Experimental results

Measurements on In (at 488 nm) yield a refractive index of 1. Measurements on Al4Ta3O13(OH) (at 589 nm, simpsonite, along c) yield a refractive index of 2. By experiment, one obtains for Ni3(AsO4)2(H2O)8 (C2/m, at 589 nm, annabergite, greatest principal value) a refractive index of 1.7. Measurements on K0.005Na0.697Ca0.298Al1.298Si2.702O8 (at 589 nm, plagioclase, heat-treated, after heat treatment, least principal value) yield a refractive index of 1.5. By experiment, one obtains for BaF2 (film, nominal value for optical coatings) a refractive index of 1.5. Measurements on BPO4 (at 589 nm, quartz type, mean index) yield a refractive index of 1.6. Measurements on KH2PO4 (at 355 nm, along c, 298 K) yield a refractive index of 1.5. By experiment, one obtains for K1.65(NH4)0.35SO4 (at 589 nm, arcanite, natural taylorite, approximate composition, least principal value) a refractive index of 1.5. Measurements on MgCO3(H2O)2 (at 589 nm, barringtonite, least principal value) yield a refractive index of 1.5. By experiment, one obtains for HfO2 (film, visible) a refractive index of 2. By experiment, one obtains for Ca(H2PO4)2 (P-1, at 610 nm, triclinic, greatest principal value) a refractive index of 1.6. Measurements on Rb2Mg(SO4)2(H2O)6 (at 718 nm, greatest principal value) yield a refractive index of 1.5. Measurements on (NH4)2Ca(SO4)2(H2O)1 (at 589 nm, least principal value) yield a refractive index of 1.5. Measurements on NaCl (at 488 nm, 298 K) yield a refractive index of 1.6. Measurements on InN (at 900-1200 nm) yield a refractive index of 2.9. By experiment, one obtains for KPt(NH3)Cl(NO2)2 (least principal value) a refractive index of 1.6. By experiment, one obtains for Gd (at 633 nm) a refractive index of 2.1. By experiment, one obtains for Mn3Al2(SiO4)3 (Ia-3d, at 589 nm, spessartine, natural gem material) a refractive index of 1.8. Measurements on BaAl2Si2O8 (at 589 nm, celsian, greatest principal value) yield a refractive index of 1.6. By experiment, one obtains for ZnS (at 500 nm, hexagonal, along c) a refractive index of 2.4. Measurements on TiN (film, at 556 nm, ALD film grown at 400 C) yield a refractive index of 1.9. By experiment, one obtains for PbSO4 (at 589 nm, orthorhombic) a refractive index of 1.9. Measurements on InP (at 5000 nm, 300 K) yield a refractive index of 3.1. By experiment, one obtains for YAlO3 (at 589.3 nm, middle principal value) a refractive index of 1.9. By experiment, one obtains for NaNO2 (at 576.2 nm, least principal value) a refractive index of 1.3. Measurements on Tl2Mn(SO4)2(H2O)6 (at 670.8 nm, least principal value) yield a refractive index of 1.6. Measurements on Nb2O5 (film, at 550 nm, reactive low voltage ion plated, arc current 40 A, O2 pressure 20e-4 mbar) yield a refractive index of 2.4. By experiment, one obtains for FeO(OH) (at 671 nm, goethite, lithium line, greatest principal value) a refractive index of 2.4. Measurements on InP (F-43m, zincblende, wavelength between 540 and 590 nm) yield a refractive index of 3.5. By experiment, one obtains for KCa4(Si4O10)2F(H2O)8 (at 589 nm, apophyllite, in the basal plane) a refractive index of 1.5. Measurements on MgF2 (film, at 633 nm, evaporated at 280 °C substrate temperature, measured in air) yield a refractive index of 1.4. Measurements on Y3Al5O12 (ceramic, at 590 nm, 1.1% Nd-doped, transparent ceramic) yield a refractive index of 1.8.